Measured properties

When Li2O (Li 1s, for Li) is measured, the core-level binding energy is 53 eV.
Researchers measured Se (L3 (2p3/2), for Se) and found that its core-level binding energy is 1436 eV.
When Mg (2p, doublet unresolved, for Mg) is measured, the core-level binding energy is 49.7 eV.
Researchers measured Os (4p3/2, for Os) and found that its core-level binding energy is 469 eV.
Researchers measured CuInS2 (film, 2p3/2, etched film, for Cu) and found that its core-level binding energy is 932.4 eV.
Researchers measured In2Se3 (3d3/2, for In) and found that its core-level binding energy is 452.6 eV.
Researchers measured Ag2O (film, 3d5/2, approximate value, as-deposited, for Ag) and found that its core-level binding energy is 368 eV.
Researchers measured B(OH)3 (1s, for B) and found that its core-level binding energy is 193.2 eV.
When FeO (1s, for O) is measured, the core-level binding energy is 530.1 eV.
Researchers measured Ga2O3 (film, β, 3s, for Ga) and found that its core-level binding energy is 161.2 eV.
Researchers measured NaF (1s, for F) and found that its core-level binding energy is 687.1 eV.
Researchers measured Pr6O11 (1s, lattice oxide component, for O) and found that its core-level binding energy is 528.4 eV.